formula & method & unit cell \\
\hline
Fe(OH)2 (P-3m1, C6 type (CdI2)) & experiment & a = 3.28 Å, c = 4.64 Å \\
Ba0.6Sr0.4TiO3 (cubic perovskite, bulk value) & experiment & a = 3.966 Å \\